Mo0.67Re0.33 by measurement -> superconducting temperature 10.8 K